Laboratory data

[lab-measured] (PbMg0.3333Nb0.6667O3)0.65(PbTiO3)0.35 (effective coefficient r_c, poled along <001>, 298 K): Pockels coefficient = 81 pm/V